Reported measurements

compound & method & static permittivity \\
\hline
Ba3CaTa2O9 (ceramic, at 7 GHz) & experiment & 30 \\
PbSe (film, 8.7e+17 carriers per cm³, p-type epitaxial on NaCl, oscillator fit) & experiment & 212 \\
BaTiO3 (tetragonal, single-domain, constant stress (free), along a, 298 K) & experiment & 2920 \\
Al2O3 (sapphire, at 8.5 GHz, in the basal plane, 873 K) & experiment & 10.1 \\
BaTiO3 (along c, 303 K) & experiment & 106 \\
(NH4)2SO4 (at 100 kHz, in the basal plane, 293 K) & experiment & 10 \\
SrTa2O6 & experiment & 110 \\
KTa0.988Nb0.012O3 (4.2 K) & experiment & 15000 \\
LiTaO3 (R3c, along c) & experiment & 44.5 \\
Ba2NaNb5O15 (mm2, eps11, unclamped, along a) & experiment & 235 \\
MnNb2O6 (ceramic, at 6.8 GHz) & experiment & 20.9 \\
SrTiO3 (paraelectric single crystal) & experiment & 310 \\
Ba(Sn0.226Zn0.258Nb0.516)O3 (ceramic, microwave frequency) & experiment & 32 \\
MgO & experiment & 9.816 \\
Ba3.5PbNd9Ti18O54 (ceramic, at microwave frequency) & experiment & 91 \\
LiNbO3 (effective value for photorefractive grating, along c) & experiment & 29 \\